{"formula": "Ba3.75Nd9.5Ti18O54 (ceramic, microwave frequency)", "source": "measured", "static permittivity": 79}
{"formula": "Si (undoped)", "source": "measured", "static permittivity": 11.8}